| formula | Vickers hardness [kgf/mm²], experimental |
|---|---|
| C (Fd-3m, polycrystal, diamond, HV30) | 8000 |
| Al2O3 (ceramic, laser sintered, about 4.3% porosity) | 1682 |
| Zr0.8Er0.2O1.9 (Fm-3m, polycrystal, cubic fluorite, arc-melted, 50 g load, nominal composition) | 1450 |
| CuFe2S3 (cubanite, natural mineral, 100 g load) | 213 |
| Fe (Im-3m, film, bcc, electrodeposited, chloride bath 70 C, 15 A/dm2, as-deposited) | 450 |
| Ta0.98O0.02 (oxygen in solution in Ta, from smoothed data) | 440 |
| Pd3SbTe4 (Fm-3m, borovskite, 10 g load) | 88 |
| Pu2C3 (I-43d, Pu2C3 type) | 805 |
| NH4H2PO4 (I-42d, KDP structure, along c) | 83.3 |
| SiO2 | 1200 |
| Mn0.55Zn0.37Fe2.08O4 (ceramic, hot-pressed, porosity below 0.1%, nominal composition) | 650 |
| Mo2C (microhardness, load-dependent, approximate guide value) | 1500 |
| MgO | 520 |
| Cr3C2 | 2107 |
| C (Fd-3m, (110) face, diamond, natural type Ia, 1 kg load, along <001>, 293 K) | 11000 |
| Pb4FeSb6S14 (jamesonite, natural mineral, 100 g load, prismatic sections) | 113 |
| NaF (Fm-3m, NaCl structure, 293 K) | 67 |
| Al5Nb14Ti45V5Zr31 (bcc) | 262 |
| Mo2C | 1950 |
| Ni (film, electroplated bright nickel test block, 50 gf load) | 625 |
| TaC (298 K) | 1800 |
| GaAs | 750 |
| Pd (fcc) | 39 |
| Pt0.823Ru0.177 (annealed) | 200 |